Reported measurements

## SiO2 (quartz, right-handed quartz, class 32)
Measured results
piezoelectric coefficient d12: 2.3 pC/N

## LiH3(SeO3)2 (298 K)
Measured results
piezoelectric coefficient d12: -22.3 pC/N